Laboratory data

- Pu (Im-3m, epsilon, bcc, 773 K): resistivity (measured) 120 μΩ cm
- Au (film, evaporated or sputtered, 77 K): resistivity (measured) 0.43 μΩ cm
- Cu0.893Ni0.107 (90 wt% Cu, 273 K): resistivity (measured) 13.69 μΩ cm
- Pt0.779Rh0.221 (273 K): resistivity (measured) 19 μΩ cm
- Pt0.851Ni0.149 (5% Ni taken as weight percent, 293 K): resistivity (measured) 23.3 μΩ cm
- W (373 K): resistivity (measured) 7.18 μΩ cm
- Cd (electrical conductivity, 293 K): resistivity (measured) 7.69 μΩ cm
- Na (273 K): resistivity (measured) 4.337 μΩ cm
- Nb (473 K): resistivity (measured) 23.3 μΩ cm
- Hf (273 K): resistivity (measured) 30.4 μΩ cm
- Cd (along c, 298 K): resistivity (measured) 7.79 μΩ cm
- Au (printed as conductivity, 298 K): resistivity (measured) 2.33 μΩ cm
- Mo (300 K): resistivity (measured) 5.63 μΩ cm
- Sb: resistivity (measured) 43.5 μΩ cm
- Pb (273 K): resistivity (measured) 20.3 μΩ cm
- Hf (P63/mmc, hcp, 298 K): resistivity (measured) 32.4 μΩ cm